Cr5B3 has no band gap: it is a metal.

YOs3B2 has a band gap of 0 eV. It is a metal.